formula	activation energy of diffusion (lab-measured) [kJ/mol]
Ag (for Cu, 983 to 1223 K)	193
NaAlSiO4 (nepheline, 4He, natural mineral, grain size in doubt, for He)	88
Ni (for Ni)	290
WSi2 (bulk of silicide layer, Si powder with 2.5 wt% NaCl activator, for Si, 1473 to 1623 K)	42
Fe (Fm-3m, γ, best fit to data from several sources, for N)	168.56
CuAl2 (film, θ, from interdiffusion in Cu-Al thin-film double layers, for Cu, 433 to 523 K)	135
SiO2 (quartz, for Al, along c)	209
Ni (dilute, for Fe)	255
Cu (fcc, for Ni)	243
TiAl (P4/mmm, L1_0, for Ga)	293
Au0.8Ni0.2 (polycrystal, for Ni)	200.1
TiO2 (for Ti, 1470 to 1783 K)	203.1